Experimental results

| compound | work function [eV], experimental |
|---|---|
| Ni (Fm-3m, (111) face, fcc) | 5.22 |
| Al ((110) face) | 4.17 |
| C (film, graphene, bilayer graphene on 6H-SiC(0001), literature reference value) | 4.44 |
| Zn ((0001) face) | 4.9 |
| Cr | 4.45 |
| W ((100) face) | 4.6 |
| Mo ((110) face) | 5 |
| ZnO (film, Al-doped, degenerate n-type) | 4.5 |